Laboratory data

| composition | density [g/cm³], lab-measured |
|---|---|
| NiO (cubic) | 6.87 |
| Dy (298 K) | 8.53 |